Laboratory data

When GaN (wurtzite, A1) is measured, the zone-centre TO phonon is 532 cm⁻¹.
When GaN (P63mc, wurtzite, A1, approximate, 298 K) is measured, the zone-centre TO phonon is 533 cm⁻¹.
Researchers measured KCl0.78Br0.22 and found that its zone-centre TO phonon is 142 cm⁻¹.
When GaAs (F-43m, zincblende, 296 K) is measured, the zone-centre TO phonon is 268 cm⁻¹.
Researchers measured AlP (F-43m, zincblende) and found that its zone-centre TO phonon is 439 cm⁻¹.
When CuCl (F-43m, zincblende) is measured, the zone-centre TO phonon is 141 cm⁻¹.
Researchers measured LiF (film, frequency of maximum absorption) and found that its zone-centre TO phonon is 307 cm⁻¹.
When Si (110 K) is measured, the zone-centre TO phonon is 521 cm⁻¹.
When BN (F-43m, zincblende) is measured, the zone-centre TO phonon is 1050 cm⁻¹.
Researchers measured Mg0.56Zn0.44O (film, cubic, higher-frequency, stronger of two TO modes) and found that its zone-centre TO phonon is 439 cm⁻¹.
When Al0.24Ga0.76N (film, A1, along c) is measured, the zone-centre TO phonon is 551 cm⁻¹.